composition	melting point (measured) [°C]
TaN	2700
CdI2 (CdI2 layered structure)	387